compound	ionisation energy (measured) [eV]
NaCl	8.5
Si ((111) face, 2x1 reconstructed clean surface)	5.2
CuSbSe2 (film, hydrazine solution-processed film)	4.9
CdS (photothreshold)	7.3
Cu3BiS3	5
LiF (approximate; called work function, vacuum level to valence band top)	12
ZnO (P63mc, film, zincite, nanocrystalline coating, surface not cleaned in vacuum)	7.8
TiO2 (I41/amd, anatase, valence band maximum relative to vacuum)	7.3
ZnS	7.6
InP (F-43m, (110) face, zincblende, 300 K)	5.7
CuO (film, anodic passive layer on Cu, photoemission threshold)	5.1
Si ((111) face, clean cleaved 2x1 surface, 298 K)	5.3